compound	diffusion prefactor D0 (measured) [cm²/s]
Si (deep tail at 200-500 um, low Au concentration 1e14-1e16 cm-3, for Au)	0.000174
GaAs (Be below 1e19 cm-3, for Be)	2e-05
Fe (fcc, for Fe, 1373 to 1523 K)	0.5
Ti (alpha, for Co, along c, 875 to 1135 K)	0.019
Pt (self-diffusion, for Pt)	0.33
Fe (γ (austenite), for C)	0.2
K0.27Na0.73AlSi3O8 (alkali feldspar, in air, for Sr, along perpendicular to [001])	225
U0.59Zr0.41 (polycrystal, for Zr, 1173 to 1338 K)	2.4e-05
Fe (Im-3m, polycrystal, α, paramagnetic, for V, 1058 to 1172 K)	124
GaAs (doubly positive defect term (D++), p-type dopant, for Be)	35
Si (for P)	4.7
Cu0.899Zn0.101 (polycrystal, for Zn, 1022 to 1252 K)	0.64